{"formula": "(NH3)2BH2Cl (orthorhombic)", "source": "measured", "unit cell": "a = 10.2 Å, b = 10.2 Å, c = 8.71 Å"}
{"formula": "YBa2Cu3O7 (nominal O7)", "source": "measured", "unit cell": "a = 3.827 Å"}
{"formula": "Mo3Os (Pm-3n, A15)", "source": "measured", "unit cell": "a = 4.973 Å"}
{"formula": "PbVO2(SeO3)F (orthorhombic)", "source": "measured", "unit cell": "a = 9.812 Å, b = 8.147 Å, c = 13.026 Å"}
{"formula": "K3FeO4", "source": "measured", "unit cell": "a = 7.702 Å, b = 9.092 Å, c = 7.837 Å"}
{"formula": "MoO2Cl2(POCl3)", "source": "measured", "unit cell": "a = 8.413 Å, b = 15.395 Å, c = 15.595 Å"}
{"formula": "Ca10(PO4)6FCl (powder, apatite)", "source": "measured", "unit cell": "a = 9.544 Å, c = 6.841 Å"}
{"formula": "CdThF6 (P-3c1, LaF3 type)", "source": "measured", "unit cell": "a = 6.963 Å, c = 7.109 Å"}
{"formula": "Fe2O3 (R-3c, powder, hematite, natural sample)", "source": "measured", "unit cell": "a = 5.035 Å"}
{"formula": "Ni3Al", "source": "measured", "unit cell": "a = 3.568 Å"}
{"formula": "NiSeO4(H2O)6 (P41212, NiSO4.6H2O type)", "source": "measured", "unit cell": "a = 6.926 Å, c = 18.416 Å"}
{"formula": "Hf2Be17 (R-3m, Th2Zn17 type)", "source": "measured", "unit cell": "a = 7.499 Å"}
{"formula": "Ni13P3Sn8 (powder, T4, triclinic Ni13P3Sn8 type)", "source": "measured", "unit cell": "a = 6.475 Å"}
{"formula": "Zr0.804Ca0.196O1.804 (Fm-3m, powder, fluorite, 19.6 mol% CaO)", "source": "measured", "unit cell": "a = 5.126 Å"}
{"formula": "KC24 (stage 2, three-layer repeat)", "source": "measured", "unit cell": "c = 26.25 Å"}
{"formula": "Sr(Fe0.67Re0.33)O3 (Fm-3m, (NH4)3FeF6 structure, ordered perovskite)", "source": "measured", "unit cell": "a = 7.89 Å"}